Experimental results

As measured, Tm (298 K) is found to have a standard entropy of 74 J/(mol K). SrTiO3 (298 K) was studied experimentally, and its standard entropy equals 108.4 J/(mol K). As measured, Ge (298 K) is found to have a standard entropy of 31.17 J/(mol K). CuO (monoclinic, 298 K) was studied experimentally, and its standard entropy equals 42.6 J/(mol K). As measured, MgO (Fm-3m, periclase, 298 K) is found to have a standard entropy of 26.9 J/(mol K). As measured, Pb5Bi6Se14 (298 K) is found to have a standard entropy of 1268 J/(mol K). As measured, MoO3 (298 K) is found to have a standard entropy of 77.82 J/(mol K). As measured, PbBr2 (298.15 K) is found to have a standard entropy of 161.13 J/(mol K). As measured, Ca2Al4Si12O32(H2O)8 (yugawaralite, 298 K) is found to have a standard entropy of 1219.6 J/(mol K). Sb2O3 (α, orthorhombic) was studied experimentally, and its standard entropy equals 141 J/(mol K). As measured, Ni5P2 (298 K) is found to have a standard entropy of 184.9 J/(mol K). SnF2 (298.15 K) was studied experimentally, and its standard entropy equals 96.2 J/(mol K). As measured, HgS (black, 298 K) is found to have a standard entropy of 84.1 J/(mol K). As measured, MgF2 (298 K) is found to have a standard entropy of 57.2 J/(mol K). CsBr (298 K) was studied experimentally, and its standard entropy equals 112 J/(mol K). NH4Cl (solid, 298 K) was studied experimentally, and its standard entropy equals 94.6 J/(mol K). HfCl4 (298.15 K) was studied experimentally, and its standard entropy equals 190.7 J/(mol K). Si (298 K) was studied experimentally, and its standard entropy equals 18.82 J/(mol K). As measured, CoSO4 (298 K) is found to have a standard entropy of 113.3 J/(mol K). As measured, Se (trigonal, 298 K) is found to have a standard entropy of 42.4 J/(mol K). As measured, CaSiO3 (α-wollastonite, 298 K) is found to have a standard entropy of 87.5 J/(mol K). As measured, TlI (298 K) is found to have a standard entropy of 128 J/(mol K). As measured, P4O10 (298 K) is found to have a standard entropy of 240 J/(mol K). As measured, InBr3 (C2/m, 298 K) is found to have a standard entropy of 178.7 J/(mol K).